Laboratory data

formula & method & size of the valence band offset [eV] \\
\hline
Al2O3 (film, Al2O3 by ALD, type I, error 0.20 eV, with Ga2O3, Ga2O3's edge is higher) & experiment & 0.07 \\
ZnO (with CuIn(S0.75Se0.25)2, CuIn(S0.75Se0.25)2's edge is higher) & experiment & 1.8 \\
GaAs ((100) face, GaAs 4x6 starting surface, with Ge) & experiment & 0.46 \\
GaAs (average over several GaAs faces, amorphous and crystalline Ge, with Ge, Ge's edge is higher) & experiment & 0.49 \\
GaAs ((111) face, Ga-face (2x2) GaAs substrate, 20 A epitaxial Ge, with Ge) & experiment & 0.46 \\
In0.52Al0.48As (low temperature, about 0 K, with InP, In0.52Al0.48As's edge is higher) & experiment & 0.164 \\
GaN (film, hexagonal, AlN grown on GaN, with AlN, GaN's edge is higher) & experiment & 0.57 \\
ZnSe ((110) face, no intralayer, with Ge) & experiment & 1.56 \\
GaSb (with Ge, Ge's edge is higher) & experiment & 0.21 \\
CdS (amorphous Ge on cleaved CdS, with Ge, Ge's edge is higher) & experiment & 1.75 \\
CdS ((10-10) face, no intralayer, Ge overlayer on CdS, with Ge, Ge's edge is higher) & experiment & 1.75 \\
GaAs (average of other experimental values, with Ge) & experiment & 0.55 \\
HfO2 (Ga2O3 is beta phase, with Ga2O3, HfO2's edge is higher) & experiment & 0.5 \\
Ge ((100) face, Ge grown on c(8x2) GaAs at 320 C, with GaAs) & experiment & 0.6 \\
Al2O3 (film, with InGaZnO4, InGaZnO4's edge is higher) & experiment & 0.95 \\
InP (with In0.53Ga0.47As, In0.53Ga0.47As's edge is higher) & experiment & 0.34 \\